- Ta2C (P-3m1, hexagonal, 298 K): standard entropy (experimental) 83.7 J/(mol K)
- CaUO4 (298.15 K): standard entropy (experimental) 121.1 J/(mol K)
- AgNO3 (orthorhombic, 298 K): standard entropy (experimental) 141 J/(mol K)
- Sb2O4 (cervantite, 298 K): standard entropy (experimental) 126.98 J/(mol K)
- TcF6 (cubic, 298 K): standard entropy (experimental) 253.52 J/(mol K)
- BaSeO4 (298.15 K): standard entropy (experimental) 167 J/(mol K)
- Li2SiO3 (orthorhombic, 298.15 K): standard entropy (experimental) 80.3 J/(mol K)
- TeP2O7 (298 K): standard entropy (experimental) 174 J/(mol K)